For CePt₂Sn₂, the bandgap is zero.

Pt0.5Ni0.5 is a metal (E_g = 0 eV).

For LaPt₂B₂C, the bandgap is zero.

The accepted value for the bandgap of PtSb₂ is 0.1 eV.

For CsZnPrTe₃, the bandgap is 2.12 eV.

The bandgap of Pr₅Si₃ is 0 eV, as it is metallic.